Laboratory data

formula & method & resistivity [μΩ cm] \\
\hline
Ta (2103 K) & experiment & 80 \\
NbB2 (P6/mmm, C32, hexagonal) & experiment & 12 \\
Mn (α, 295 K) & experiment & 139 \\
Ti (approximate value, 298 K) & experiment & 40 \\
Ce (fcc, 293 K) & experiment & 75 \\
VSi2 (film, typical polycrystalline film, 100-300 nm thick) & experiment & 55 \\
Bi (273 K) & experiment & 109 \\
Ag (473 K) & experiment & 2.8 \\